Measured properties

compound & method & Poisson's ratio \\
\hline
NaCl (isotropic, derived from measured elastic moduli, 450 K) & experiment & 0.262 \\
Cu & experiment & 0.333 \\
Ru (P63/mmc, hcp) & experiment & 0.251 \\
SiC (ceramic, sintered, density 3.1 g/cm3) & experiment & 0.16 \\
SiC (ceramic, density 3.1 g/cm3) & experiment & 0.24 \\
Ge (from cubic elastic compliances, -s12/s11, along [100]) & experiment & 0.27 \\
SiC (ceramic) & experiment & 0.15 \\
Al72Pd19.5Mn8.5 (quasicrystal) & experiment & 0.255 \\
Al2O3 (ceramic, α, sintered, near theoretical density) & experiment & 0.22 \\
Gd & experiment & 0.259 \\
Au (298 K) & experiment & 0.4498 \\
PbS (polycrystal) & experiment & 0.27 \\
BaSO4 (barite) & experiment & 0.33 \\
SiC (ceramic, pressureless sintered, 3.12 g/cm3) & experiment & 0.14 \\
Al66Mn11Ti23 & experiment & 0.19 \\
Ag & experiment & 0.346 \\